Reported measurements

compound	static permittivity (experimental)
PrAlO3 (perovskite, at microwave frequency)	23.2
Na0.8Ca0.2Al1.2Si2.8O8 (ceramic, microwave frequency)	6